Experimental results

According to lab measurements, Sn (limit at 0 K, calorimetric) has a Debye temperature of 200 K. In the laboratory, La1.85Sr0.15CuO4 (low-temperature limit, calorimetric) shows a Debye temperature of 440 K.